When Si (donor, for P) is measured, the defect level below the conduction band is 0.05 eV.
When AlN (donor, for N vacancy) is measured, the defect level below the conduction band is 0.26 eV.
When GaAs (E2, 0/- transition, irradiation-induced, for As vacancy) is measured, the defect level below the conduction band is 0.14 eV.
When Si (interstitial, shallower electron trap E1, for V) is measured, the defect level below the conduction band is 0.22 eV.
When C (Fd-3m, diamond, donor, substitutional, thermal ionisation energy, for N) is measured, the defect level below the conduction band is 1.7 eV.
Researchers measured Ge (acceptor, for Ni) and found that its defect level below the conduction band is 0.3 eV.
Researchers measured SiC (P63mc, 4H, ID defect, single positive charge state, quasi-cubic and hexagonal sites, high-purity semi-insulating, for carbon vacancy) and found that its defect level below the conduction band is 1.79 eV.
Researchers measured Lu3Al5O12 (garnet, electron trap, thermal depth, Ce-doped, 187 K TSL peak, for Lu antisite on Al site) and found that its defect level below the conduction band is 0.47 eV.
When Si (for As-vacancy pair) is measured, the defect level below the conduction band is 0.4 eV.
When CdSe (deep donor, Cr2+(d4) ionisation, for Cr, 80 K) is measured, the defect level below the conduction band is 1.25 eV.
Researchers measured NaCl (2+ ground state, optical photoionization threshold, approximate, for Eu, 298 K) and found that its defect level below the conduction band is 4.8 eV.
When SiC (F-43m, 3C, donor, for N) is measured, the defect level below the conduction band is 0.05 eV.
When Ge (donor, for Te, 300 K) is measured, the defect level below the conduction band is 0.3 eV.
When GaAs (F-43m, zincblende, donor, for Sn) is measured, the defect level below the conduction band is 0.006 eV.
When Ge (acceptor, -/2-, substitutional, for Au) is measured, the defect level below the conduction band is 0.2 eV.
When C (Fd-3m, diamond, donor, substitutional, for N) is measured, the defect level below the conduction band is 1.57 eV.